Experiments find that SiO2 (amorphous, film, evaporated, low density 1970 kg/m3, 298 K) has a thermal conductivity of 0.93 W/(m K).

Experiments find that SiC (ceramic, 1773 K) has a thermal conductivity of 40 W/(m K).

Experiment gives Ba8Ga16Sn30 (I-43m, clathrate-VIII, 150 K) a thermal conductivity of 1.1 W/(m K).

Experiment gives ZrB2 (1300 K) a thermal conductivity of 64.4 W/(m K).

Experiment gives CaGdAlO4 (I4/mmm, undoped, along a) a thermal conductivity of 6.5 W/(m K).

Experiment gives Cu (CDA 101 copper) a thermal conductivity of 400 W/(m K).

Experiment gives LiH (in inert gas, 673 K) a thermal conductivity of 4.14 W/(m K).

Experiment gives Ni (film, electroplated, as deposited) a thermal conductivity of 64 W/(m K).